Reported measurements

Researchers measured (BiS)1.166(NbS2)2 (powder, misfit layer, bilayer (Q,H,H), Q (BiS) subcell of misfit structure, alpha 93.26 deg) and found that its unit cell is a = 5.682 Å, b = 5.769 Å, c = 17.416 Å. When V2MgO4 (cubic) is measured, the unit cell is a = 8.411 Å. When Bi6Zn2Ta4O21 (L-BZT, low-temperature β, monoclinic zirconolite type) is measured, the unit cell is a = 13.15 Å, b = 7.59 Å, c = 12.13 Å. Researchers measured FeSe0.88 (P4/nmm, tetragonal, weak hexagonal impurity phase present) and found that its unit cell is a = 3.775 Å, c = 5.528 Å. Researchers measured Mg0.9686Co0.0314O (Fm-3m, powder, rock salt (MgO type), high-surface-area powder, outgassed at 1000 C, sealed in vacuo) and found that its unit cell is a = 4.212 Å. When (NH4)3Co(NO2)6 is measured, the unit cell is a = 10.78 Å. When TiTe2 (octahedral coordination) is measured, the unit cell is a = 3.766 Å, c = 6.491 Å. Researchers measured Cs3AsGeSe5 (monoclinic) and found that its unit cell is a = 7.63 Å, b = 9.688 Å, c = 19.773 Å. When (Pb2FeS3)0.58NbS2 (orthorhombic misfit layer, both sublattices) is measured, the unit cell is c = 14.106 Å. When NaFeO2 (powder, β, 1223 K) is measured, the unit cell is a = 5.681 Å, b = 5.471 Å, c = 7.354 Å. When Ni3Sn2 (P63/mmc, B8_2) is measured, the unit cell is a = 4.12 Å, c = 5.2 Å. When Cu3Pd (Pm-3m, α', ordered Cu3Au type) is measured, the unit cell is a = 3.662 Å. Researchers measured GdAl3 (P63/mmc, Mg3Cd type) and found that its unit cell is a = 6.32 Å, c = 4.592 Å. Researchers measured Li3P (P63/mmc, DO18) and found that its unit cell is a = 4.27 Å, c = 7.6 Å. When Bi2Sr2CaCu2O8 (Bi-2212, orthorhombic cell, oxygen excess delta unspecified; subcell of incommensurate superlattice) is measured, the unit cell is a = 5.41 Å, b = 5.42 Å, c = 30.9 Å. Researchers measured URh2Si2 (I4/mmm, ThCr2Si2 type) and found that its unit cell is a = 4.012 Å, c = 10.06 Å. Researchers measured B6Al0.185CN0.256 (orthorhombic) and found that its unit cell is a = 5.685 Å, b = 8.903 Å, c = 9.122 Å. When ZrN(NH2) (FeOCl type) is measured, the unit cell is a = 4.21 Å, b = 3.43 Å, c = 7.52 Å. When Nd2Fe15Co2 (R-3m, Th2Zn17 type) is measured, the unit cell is a = 8.56 Å, c = 12.507 Å. Researchers measured HgBa2Ca2Cu3O8 (P4/mmm, Hg-1223) and found that its unit cell is c = 15.784 Å. When HoBr3(H2O)6 (monoclinic) is measured, the unit cell is a = 9.937 Å, b = 6.717 Å, c = 8.085 Å. When SmS2 (LaS2 type, cubic) is measured, the unit cell is a = 7.96 Å. Researchers measured Fe3N (P312, ε) and found that its unit cell is a = 4.668 Å, c = 4.362 Å. Researchers measured La1.8Sr1.2Cu2O6 (powder, prepared under 30 bar O2) and found that its unit cell is a = 3.859 Å, c = 19.974 Å. Researchers measured Pu2C3 (in equilibrium with PuC0.87) and found that its unit cell is a = 8.126 Å. Researchers measured Rh0.739Mo0.261 (P63/mmc, hcp, annealed at 1650 C) and found that its unit cell is a = 2.728 Å, c = 4.35 Å. Researchers measured CaRh2 (Fd-3m, C15) and found that its unit cell is a = 7.525 Å. Researchers measured Ca3SiO5 (alite T3) and found that its unit cell is a = 11.629 Å, b = 14.172 Å, c = 13.643 Å. When OsO3F2 (monoclinic, high-temperature orange-yellow form) is measured, the unit cell is a = 5.571 Å, b = 5.555 Å, c = 5.571 Å. Researchers measured Ca (bcc, phase stable above 464 C) and found that its unit cell is a = 4.47 Å. Researchers measured NiBi (NiAs type) and found that its unit cell is a = 4.07 Å, c = 5.35 Å. When Rb2BeO2 (monoclinic, unique axis c, gamma = 131 deg) is measured, the unit cell is a = 7.46 Å, b = 11.17 Å, c = 5.88 Å.